compound, source, hardness [GPa]
"Ta2O5 (film, dual ion beam sputtered)", measured, 7
"TaC (Fm-3m, NaCl type, indentation)", measured, 17.2
"Ti0.34Al0.66N (film, PVD coating on cemented carbide, as-deposited, coating-only value)", measured, 30
"Si3N4 (Fd-3m, cubic spinel (c-Si3N4, γ))", measured, 35.3